Values from experiment

formula & method & Curie temperature [K] \\
\hline
Mn0.65Zn0.35Fe2O4 & experiment & 400 \\
Mn3Ge2 & experiment & 300 \\
Zr0.7Nb0.3Fe2 (approximate) & experiment & 336 \\
La0.62Bi0.05Ca0.33MnO3 & experiment & 248 \\
La(Fe0.73Al0.27)13 & experiment & 250 \\
Lu2Fe14B & experiment & 543 \\
Gd0.33Cu0.67 (amorphous) & experiment & 53 \\
USSe (Pnma, PbCl2 type) & experiment & 25 \\
Fe2P & experiment & 221 \\
Co2MnSn & experiment & 829 \\
ErRh4B4 (magnetic transition, not a simple ferromagnet) & experiment & 0.93 \\
Fe0.6Co0.4Ti & experiment & 57 \\